Values from experiment

Researchers measured C (graphite, low-temperature limit, from reanalysed heat capacity data, calorimetric) and found that its Debye temperature is 420 K.
Researchers measured Al (from measurements near half the Debye temperature) and found that its Debye temperature is 385 K.
When Re (P63/mmc, hcp, 0 K) is measured, the Debye temperature is 429 K.
When In (tetragonal, low-temperature limit (0 K), calorimetric) is measured, the Debye temperature is 110 K.
When Fe (conventional method) is measured, the Debye temperature is 355 K.
When La (from heat capacity at T near half the Debye temperature, calorimetric) is measured, the Debye temperature is 130 K.
Researchers measured Hg (solid, best fit of Debye curve to heat capacity over the range, calorimetric, 31 to 232 K) and found that its Debye temperature is 97 K.
Researchers measured GdPd (polycrystal, Debye-model fit to zero-field total heat capacity above the Curie temperature, calorimetric, 40 to 80 K) and found that its Debye temperature is 200 K.
Researchers measured Cr (from about half the Debye temperature up to it, calorimetric) and found that its Debye temperature is 450 K.
When C (Fd-3m, diamond, low-temperature value) is measured, the Debye temperature is 2230 K.
Researchers measured Ta (resistivity) and found that its Debye temperature is 228 K.
Researchers measured Pd (resistivity) and found that its Debye temperature is 295 K.
When Nb0.1V0.9 (calorimetric) is measured, the Debye temperature is 361 K.
When Zr75Rh25 (metastable crystalline form, calorimetric) is measured, the Debye temperature is 204 K.
Researchers measured Sn (α, calorimetric, 298 K) and found that its Debye temperature is 254 K.
When Pd is measured, the Debye temperature is 274 K.
Researchers measured Rh (effective bulk value, high-energy LEED limit, diffraction) and found that its Debye temperature is 380 K.
Researchers measured Pa (calorimetric) and found that its Debye temperature is 185 K.
When Er (fit at T near theta/2, calorimetric) is measured, the Debye temperature is 165 K.
Researchers measured MnF2 (P42/mnm, rutile, from Hill average sound velocities at room temperature, elastic, 298 K) and found that its Debye temperature is 398 K.
When Tl is measured, the Debye temperature is 78 K.
When Nb55Rh45 (amorphous, metallic glass) is measured, the Debye temperature is 273 K.
When Os (0 K) is measured, the Debye temperature is 500 K.
When N2 (solid, low temperature, not extrapolated to 0 K) is measured, the Debye temperature is 68 K.